Q: What refractive index has been measured for GaSb (at 4000 nm)?
A: 3.83.

Task: give the experimental result for TiO2 (at 532 nm).
Answer: refractive index 3

Q: What refractive index has been measured for MgF2 (at 1000 nm, along c)?
A: 1.385.

Task: give the experimental result for LiNbO3 (at 404.7 nm, 5 mol% MgO-doped, congruent melt, Li/Nb = 0.946, along c).
Answer: refractive index 2.3111

Q: What refractive index has been measured for BaSO4 (Pnma, at 656 nm, barite, greatest principal value)?
A: 1.6456.

Task: give the experimental result for GeO2 (at 589 nm, quartz type, hexagonal, in the basal plane).
Answer: refractive index 1.695

Q: What refractive index has been measured for GeO2 (at 589 nm, quartz type, hexagonal, along c)?
A: 1.735.

Task: give the experimental result for Be2BO3OH (at 589 nm, greatest principal value).
Answer: refractive index 1.631